Laboratory data

composition, source, vacancy migration energy [kJ/mol]
"KBr (approximate, for K)", measured, 64
"MgO (Fm-3m, rock salt, donor-doped (Sc, Al or Fe), for Mg)", measured, 220